compound	unit cell (experimental)
Gd4Ge3O11(OH)2 (triclinic cell)	a = 6.71 Å, b = 9.35 Å, c = 10.13 Å